Bandgap
- La₂Rh₃Si₅: 0 eV
- VSi₂: 0 eV